Experimental results

- SrTi2Zn2Fe10O22 (powder, Y-type hexaferrite, 298 K): unit cell (measured) a = 5.89 Å, c = 46.06 Å
- (NH4)2HgNi(NO2)6: unit cell (measured) a = 10.46 Å
- Se (β, monoclinic): unit cell (measured) a = 12.77 Å, b = 8.06 Å, c = 9.27 Å
- DyB66 (Fm-3c, YB66 type, single-phase sample): unit cell (measured) a = 23.42 Å
- ErH2 (fcc): unit cell (measured) a = 5.12 Å
- La2O3 (hexagonal A-type): unit cell (measured) a = 3.94 Å, c = 6.13 Å
- HfMo2 (P63/mmc, MgNi2 type (C36)): unit cell (measured) a = 5.34 Å, c = 17.36 Å
- Y3Ni19B10 (298 K): unit cell (measured) a = 13.25 Å, b = 8.78 Å, c = 5.82 Å
- CrB (tetragonal): unit cell (measured) a = 2.94 Å, c = 15.72 Å
- GdMg (Pm-3m, CsCl type): unit cell (measured) a = 3.79 Å
- MnFe2O4 (Fd-3m, film, spinel, conventional pulsed laser deposition, inversion 20%): unit cell (measured) a = 8.51 Å
- EuNb2O6 (tetragonal): unit cell (measured) a = 12.35 Å, c = 3.86 Å
- Al2O3 (δ, orthorhombic spinel superstructure): unit cell (measured) a = 15.89 Å, b = 7.94 Å, c = 11.75 Å
- ErI3 (R-3): unit cell (measured) a = 7.4 Å, c = 20.7 Å
- FeSbS (gudmundite, B21/d setting): unit cell (measured) a = 10.04 Å, b = 5.93 Å, c = 6.72 Å
- UO2 (Fm-3m, fluorite, very pure sample): unit cell (measured) a = 5.46 Å
- Al5C4SiN (hexagonal): unit cell (measured) a = 3.25 Å, c = 40.18 Å
- AgPbSb3S6 (andorite VI (senandorite), orthorhombic): unit cell (measured) b = 19.16 Å
- Mo5Si3 (P63/mcm, Mn5Si3 type, Nowotny phase): unit cell (measured) a = 7.26 Å, c = 4.98 Å
- K2SO4 (low-temperature orthorhombic, Pmcn setting, 293 K): unit cell (measured) a = 5.76 Å, b = 10.07 Å, c = 7.48 Å
- Na2Zn(SO4)2(H2O)4 (monoclinic): unit cell (measured) a = 11.05 Å, b = 8.23 Å, c = 5.54 Å
- La2Hf2O7 (Fd-3m, pyrochlore): unit cell (measured) a = 10.77 Å
- MnAl(PO3OH)2(OH)(H2O)6 (sinkankasite, triclinic): unit cell (measured) b = 9.82 Å
- NiP (oP16): unit cell (measured) a = 6.05 Å, b = 4.88 Å, c = 6.89 Å
- Pb2O (Pn-3m, cuprite): unit cell (measured) a = 5.38 Å
- (NH4)2FeCl4(H2O)2 (H4_1 type): unit cell (measured) a = 7.52 Å, c = 8.18 Å
- Cr3C2: unit cell (measured) a = 11.47 Å, b = 5.54 Å, c = 2.83 Å
- TlS (R-3m, α-NaFeO2 type, normal conditions, quenched high-pressure phase): unit cell (measured) a = 3.94 Å, c = 21.79 Å
- SrBr2(H2O)6: unit cell (measured) a = 8.23 Å, c = 4.16 Å
- C15CoCl2.07 (stage 2 graphite intercalation compound, c-axis identity period (layer repeat)): unit cell (measured) c = 12.85 Å
- Cr2Al (C11): unit cell (measured) a = 3 Å, c = 8.63 Å
- PrCoO3 (orthorhombic): unit cell (measured) a = 5.33 Å, b = 5.37 Å, c = 7.59 Å